Reported measurements

## KMgBO3 (P213, powder, X-ray density)
Experimental results
density: 2.543 g/cm³

## KAlSiO4 (kaliophilite, hexagonal, 293 K)
Experimental results
density: 2.6 g/cm³